composition	heat capacity (lab-measured) [J/(mol K)]
P4O10 (Fdd2, orthorhombic, 298 K)	204.8
Fe2TiO4 (titanomagnetite, 298 K)	142.3
Al (Fm-3m, fcc, 298 K)	24.2
NaAlSi3O8 (albite, 298 K)	205.1